Measured properties

[experimental] UPt3 (extremely small moment, coexists with superconductivity): magnetic order = antiferromagnetic
[experimental] Ni (Fm-3m, fcc, along [111]): magnetic order = ferromagnetic
[experimental] PbFe0.66W0.33O3 (perovskite): magnetic order = antiferromagnetic
[experimental] Pr3Fe62B14 (Im-3m, metastable phase): magnetic order = ferromagnetic
[experimental] La1.2Sr1.5Ca0.3Mn1.99Cu0.01O7 (I4/mmm, ceramic, Sr3Ti2O7 type): magnetic order = ferromagnetic
[experimental] Y0.9Eu1.9Yb0.2Al1.1Fe3.9O12 (Ia-3d, garnet): magnetic order = ferrimagnetic
[experimental] DyNi2B2C (coexisting with superconductivity): magnetic order = antiferromagnetic
[experimental] MnF2 (two collinear sublattices): magnetic order = antiferromagnetic
[experimental] YbRh2(Si0.95Ge0.05)2 (weak order, nominal Ge content): magnetic order = antiferromagnetic
[experimental] NdCuAl (Fe2P type): magnetic order = ferromagnetic
[experimental] Fe85Zr7B8 (amorphous, melt-spun ribbon, ferromagnetic at room temperature, 298 K): magnetic order = ferromagnetic
[experimental] FeRh0.96Pd0.04 (Pm-3m, film, CsCl type, low-temperature phase, becomes ferromagnetic near 300 K on heating): magnetic order = antiferromagnetic